Experimental results

## WS2 (powder, UV-vis diffuse reflectance)
Measured results
optical gap: 1.7 eV

## SnS (film, orthorhombic, doped with 3% Sb, as deposited, 400 nm thick, UV/Visible absorption)
Measured results
optical gap: 1.7 eV

## LaVO3 (indirect absorption edge, approximate)
Measured results
optical gap: 1.0 eV

## TiO2 (P42/mnm, rutile, widely observed value)
Measured results
optical gap: 3.0 eV

## InP (0 K)
Measured results
optical gap: 1.4 eV

## Si0.91H0.09 (amorphous, film, a-Si:H, 9 at.% H, deposited at 250 C, unannealed, Tauc plot)
Measured results
optical gap: 1.6 eV

## Fe2O3 (α, onset of photo-absorption, approximate)
Measured results
optical gap: 2.1 eV

## ZnO (film, wurtzite, direct, printed sol-gel films, approximate, Tauc plot)
Measured results
optical gap: 3.2 eV

## WO3 (direct edge, optical spectra)
Measured results
optical gap: 2.8 eV

## (Ta2O5)0.85(TiO2)0.15 (film, crystalline, sputtered at 873 K substrate temperature, optical transmittance)
Measured results
optical gap: 4.4 eV

## CaS (Fm-3m, NaCl type, absorption edge, 300 K)
Measured results
optical gap: 4.2 eV

## Na0.891K0.009Ba0.1Nb0.9Ti0.1O3 (ceramic, direct-gap Tauc plot, UV-visible Tauc plot)
Measured results
optical gap: 3.4 eV